Experimental results

Researchers measured Co56B24C20 (amorphous, 298 K) and found that its resistivity is 162 μΩ cm.
Researchers measured Ti (P63/mmc, A3, 273 K) and found that its resistivity is 43.5 μΩ cm.
Researchers measured Er (at standard temperature, along a) and found that its resistivity is 87.6 μΩ cm.
Researchers measured Cr3Si (cubic) and found that its resistivity is 35 μΩ cm.
Researchers measured Lu (at normal temperature, along c) and found that its resistivity is 34 μΩ cm.
When Ni0.804Fe0.156Cr0.040 (Cr-Permalloy, converted from wt.%) is measured, the resistivity is 61 μΩ cm.
Researchers measured Fe (polycrystal, purified iron sheet, 99.95% Fe, annealed) and found that its resistivity is 10 μΩ cm.
When NiSi2 (film, 293 K) is measured, the resistivity is 34 μΩ cm.
When Pt0.6969Ir0.3031 (298 K) is measured, the resistivity is 32.9 μΩ cm.
When V (electrical conductivity) is measured, the resistivity is 19.6 μΩ cm.
Researchers measured Zr2Al (293 K) and found that its resistivity is 80 μΩ cm.
When Bi2Ir2O7 (Fd-3m, pyrochlore, nominal, oxygen content 7-x, 300 K) is measured, the resistivity is 2000 μΩ cm.